Experimental results

By experiment, one obtains for YBa2Cu3O6 (P4/mmm, powder, tetragonal, Ba-O4 bond, for Ba-O, 296 K) a bond length of 2.8 Å.
By experiment, one obtains for Co(NH3)6ZnCl4Cl (Pnma, to Cl(1) site, for Zn-Cl) a bond length of 2.4 Å.
Measurements on Fe2B (I4/mcm, CuAl2 type, for Fe-B) yield a bond length of 2.2 Å.
By experiment, one obtains for Au (Fm-3m, fcc, stated as at the melting point, for Au-Au) a bond length of 2.9 Å.
By experiment, one obtains for MnO2 (mean metal-ligand distance, 6-coordinate, for Mn-O) a bond length of 1.9 Å.
Measurements on RbBi2 (Fd-3m, MgCu2 type, for Bi-Bi) yield a bond length of 3.4 Å.
By experiment, one obtains for K (Im-3m, bcc, for K-K, 298 K) a bond length of 4.6 Å.
By experiment, one obtains for Y3Fe5O12 (Ia-3d, garnet, octahedral Fe site, for Fe-O) a bond length of 2 Å.
By experiment, one obtains for Ni(OH)2 (P-3m1, powder, deuterated, corrected for thermal motion, for O-D) a bond length of 0.97 Å.
Measurements on Gd (P63/mmc, A3 (hcp), shorter of two near-neighbour distances, for Gd-Gd, 298 K) yield a bond length of 3.6 Å.
By experiment, one obtains for Na2Al2Si3O10(H2O)2 (natrolite, water molecule, second H, for O-H) a bond length of 0.94 Å.
By experiment, one obtains for KI (for K-I) a bond length of 3.5 Å.
By experiment, one obtains for SrPt4Ge12 (Im-3, filled skutterudite, for Pt-Ge) a bond length of 2.5 Å.
Measurements on Cr2F5 (Cr(II) site, shortest distance, for Cr-F) yield a bond length of 2 Å.
Measurements on LiH3(SeO3)2 (Pc, Se(2)-O(2), for Se-O, 298 K) yield a bond length of 1.7 Å.
Measurements on Na6B18Se17 (C2/c, average, exocyclic, for B-Se, 293 K) yield a bond length of 1.9 Å.
Measurements on Ba1.14Mo8O16 (Mo2-Mo2', distorted cluster, for Mo-Mo) yield a bond length of 2.6 Å.
By experiment, one obtains for Cs2Cu(SO4)2(H2O)6 (Tutton salt, Cu-O(9), shortest bond, for Cu-O, 298 K) a bond length of 2 Å.
Measurements on CaF2 (Fm-3m, fluorite, mean over 8-fold cation site, all equal, for Ca-F) yield a bond length of 2.4 Å.
By experiment, one obtains for NbSe3 (P21/m, NbSe3 type, monoclinic, Se(2)-Se(3) pair, Nb I chain, for Se-Se) a bond length of 2.5 Å.
Measurements on Zn2(OH)AsO4 (adamite, mean As-O in AsO4, for As-O) yield a bond length of 1.7 Å.
Measurements on N2O4 (cubic, for N-O, 145 K) yield a bond length of 1.2 Å.
By experiment, one obtains for Ru (P63/mmc, hexagonal, shorter of two neighbour distances, for Ru-Ru) a bond length of 2.6 Å.
Measurements on Tl2Mo6Te6 (P63/m, Tl2Mo6Se6 type, shortest of the Mo-chalcogen distances, for Mo-Te) yield a bond length of 2.8 Å.
By experiment, one obtains for Nd0.5Sr0.5MnO3 (charge-ordered phase, short bond, for Mn-O, along [110], 10 K) a bond length of 1.9 Å.
By experiment, one obtains for NH4POS(NH2)2 (P21, for P-S) a bond length of 2 Å.
Measurements on Rb2Pd(CN)4(H2O)1 (C1-N1, uncorrected for thermal motion, for C-N) yield a bond length of 1.2 Å.
Measurements on K2MoOCl5 (bond trans to another halogen, for Mo-Cl) yield a bond length of 2.4 Å.
By experiment, one obtains for CuHfSi2 (P4/nmm, AsCuSiZr type, for Hf-Si) a bond length of 2.7 Å.
Measurements on Fe (α, for Fe-Fe) yield a bond length of 2.5 Å.
By experiment, one obtains for Li(NH3)1.7C28.8 (stage-2 graphite intercalation compound, for C-C) a bond length of 1.4 Å.
By experiment, one obtains for CuH10(AsO4)4 (P-1, shortest Cu-O, for Cu-O) a bond length of 1.9 Å.